Laboratory data

Task: give the experimental result for Ca12Al14O33 (cubic, congruent, in ordinary (moist) air).
Answer: melting point 1420 °C

Q: What melting point has been measured for Pb2In3I13 (incongruent)?
A: 186 °C.

Task: give the experimental result for Cs.
Answer: melting point 26 °C

Q: What melting point has been measured for BaTiSiO5?
A: 1400 °C.

Task: give the experimental result for P(OH)4ClO4.
Answer: melting point 47 °C

Q: What melting point has been measured for TlPbCl3 (incongruent)?
A: 397 °C.

Task: give the experimental result for W.
Answer: melting point 3380 °C

Task: give the experimental result for GeBi3Te4 (trigonal, incongruent).
Answer: melting point 563 °C

Q: What melting point has been measured for CaMgSiO4 (monticellite, incongruent, dissociates forming a liquid)?
A: 1480 °C.

Task: give the experimental result for HgI2.
Answer: melting point 252 °C

Task: give the experimental result for Mg(VO3)2.
Answer: melting point 760 °C

Q: What melting point has been measured for Ag12S3Se3SnTe (incongruent)?
A: 540 °C.

Q: What melting point has been measured for K2Ca(SO4)2?
A: 1000 °C.

Task: give the experimental result for Co2TiO4.
Answer: melting point 1560 °C

Q: What melting point has been measured for In (ITS-90 scale)?
A: 157 °C.

Task: give the experimental result for TiC (Fm-3m, B1).
Answer: melting point 3170 °C